{"formula": "CaZn(CO3)2 (at 589 nm, minrecordite, along c)", "source": "lab-measured", "refractive index": 1.6}
{"formula": "K2Al12O19 (at 589 nm, in the basal plane)", "source": "lab-measured", "refractive index": 1.7}
{"formula": "NaCaBeSi2O6F (at 589 nm, leucophanite, middle principal value)", "source": "lab-measured", "refractive index": 1.6}
{"formula": "LiNbO3 (film, at 632.8 nm, film on sapphire grown at 675 C, RBS thickness, along c)", "source": "lab-measured", "refractive index": 2.3}
{"formula": "(NH4)2Cr2O7 (at 589 nm, greatest principal value)", "source": "lab-measured", "refractive index": 1.9}
{"formula": "CaAl(OH)2(PO4)(H2O) (at 589 nm, foggite, greatest principal value)", "source": "lab-measured", "refractive index": 1.6}
{"formula": "Hg2OCl (C2/m, at 671 nm, terlinguaite, least principal value)", "source": "lab-measured", "refractive index": 2.4}
{"formula": "TiO1.90 (film, at 632.8 nm, ALD at 230 C, as deposited)", "source": "lab-measured", "refractive index": 2.3}
{"formula": "Mn7(AsO4)2(OH)8 (P21/c, at 589 nm, allactite, middle principal value)", "source": "lab-measured", "refractive index": 1.8}
{"formula": "InSb (at 689 nm, 300 K)", "source": "lab-measured", "refractive index": 5.1}
{"formula": "NaAlSiO4 (at 589 nm, low carnegieite, triclinic, middle principal value)", "source": "lab-measured", "refractive index": 1.5}
{"formula": "SiO2 (at 589 nm, low tridymite, mean index)", "source": "lab-measured", "refractive index": 1.5}
{"formula": "FeSO4(H2O)7 (at 671 nm, middle principal value)", "source": "lab-measured", "refractive index": 1.5}
{"formula": "BaTiO3 (perovskite, in the basal plane)", "source": "lab-measured", "refractive index": 2.4}
{"formula": "SnO2 (film, approximate, visible to near infrared)", "source": "lab-measured", "refractive index": 2}
{"formula": "Ca6Si3O11(OH)2 (P-1, at 589 nm, dellaite, synthetic, least principal value)", "source": "lab-measured", "refractive index": 1.6}